Bandgap
- Tl2O3: 1.4 eV
- CsH3(SeO3)2: 4.77 eV